Laboratory data

Researchers measured AlN (P63mc, ceramic, wurtzite, 298 K) and found that its thermal conductivity is 185 W/(m K).

Researchers measured Cu (at 0 or 20 C, 293 K) and found that its thermal conductivity is 394 W/(m K).

When C (graphite, highly oriented pyrolytic graphite, approximate, in the basal plane, 298 K) is measured, the thermal conductivity is 2000 W/(m K).

When Co (P63/mmc, α (hcp), 300 K) is measured, the thermal conductivity is 95 W/(m K).

Researchers measured Cu1.94Al0.02Se (polycrystal, spark plasma sintered, 1029 K) and found that its thermal conductivity is 0.611 W/(m K).

Researchers measured Si and found that its thermal conductivity is 145 W/(m K).

Researchers measured La (from smoothed fit to data, 1100 K) and found that its thermal conductivity is 23.642 W/(m K).

Researchers measured Fe0.879Si0.121 (6.5 wt% Si, 304 K) and found that its thermal conductivity is 18.8 W/(m K).

When MgO (polycrystal, 309 K) is measured, the thermal conductivity is 43.51 W/(m K).

Researchers measured P (Cmce, film, black, orthorhombic, thickness above 15 nm, along armchair) and found that its thermal conductivity is 20 W/(m K).

When Ni (273 to 373 K) is measured, the thermal conductivity is 84 W/(m K).

Researchers measured Mg2SiO4 and found that its thermal conductivity is 8 W/(m K).

When MnSi (293 K) is measured, the thermal conductivity is 9.37 W/(m K).

When Dy (along c, 150 K) is measured, the thermal conductivity is 8.7 W/(m K).

Researchers measured Fe2O3 (R-3c, hematite, in the basal plane, 298 K) and found that its thermal conductivity is 14.7 W/(m K).

Researchers measured BeO (ceramic, 99.5% purity, 811 K) and found that its thermal conductivity is 69.2 W/(m K).

When FeSi2 (polycrystal, 70 K) is measured, the thermal conductivity is 65.9 W/(m K).

Researchers measured ZrB2 (ceramic, 773 K) and found that its thermal conductivity is 67 W/(m K).

When (Mg0.93Fe0.07)2SiO4 (forsterite, 298 K) is measured, the thermal conductivity is 5.13 W/(m K).

When Al2O3 (ceramic, pressureless sintered) is measured, the thermal conductivity is 20.85 W/(m K).

When UO2 (ceramic, corrected to zero porosity, 673 K) is measured, the thermal conductivity is 5.77 W/(m K).

Researchers measured UN (293 K) and found that its thermal conductivity is 16.9 W/(m K).

When Ge (1e+15 carriers per cm³, p-type, In-doped, 77 K) is measured, the thermal conductivity is 310 W/(m K).

Researchers measured ZrC (cubic) and found that its thermal conductivity is 41.8 W/(m K).